When Ba2Ti9O20 (ceramic, hot-pressed, microwave frequency, approximate) is measured, the static permittivity is 40.6.

When Al6Si2O13 (ceramic, mullite, insulator ceramic, at 1 MHz, 293 K) is measured, the static permittivity is 6.5.

When NH4H2PO4 (constant strain (clamped), in the basal plane) is measured, the static permittivity is 58.

Researchers measured HfO2 (film, approximate value) and found that its static permittivity is 22.